For PbSnS3, E_g = 1.05 eV. What is the forbidden gap of SrHgSnS4? It is 2.72 eV. For Ag2S (monoclinic), the forbidden gap is 1.0 eV. It takes 1.5 eV to lift an electron across the forbidden gap of CrSBr.